Reported measurements

According to lab measurements, BaMn0.31Zn0.69Fe6O11 (R-3m, Y-type hexagonal ferrite) has a Curie temperature of 143 °C.
In the laboratory, CrO2 (P42/mnm, rutile, undoped) shows a Curie temperature of 115 °C.
According to lab measurements, Dy (hcp) has a Curie temperature of -185 °C.
According to lab measurements, Fe0.452Ni0.548 has a Curie temperature of 500 °C.
According to lab measurements, Pr2Fe14B (tetragonal) has a Curie temperature of 289 °C.
In the laboratory, Fe0.512Ni0.488 (50 wt% Ni) shows a Curie temperature of 480 °C.
According to lab measurements, MnFe2O4 (Fd-3m, spinel) has a Curie temperature of 300 °C.
According to lab measurements, BaFe12O19 (stated for hard ferrites generally) has a Curie temperature of 450 °C.
According to lab measurements, Co77Cr12Zr11 (amorphous) has a Curie temperature of 360 °C.
In the laboratory, MgGa0.8Fe1.2O4 (Fd-3m, polycrystal, spinel, quenched) shows a Curie temperature of -20 °C.
According to lab measurements, Co0.94W0.06 (cobalt solid solution) has a Curie temperature of 865 °C.
According to lab measurements, Y3Fe5O12 (Ia-3d, garnet) has a Curie temperature of 290 °C.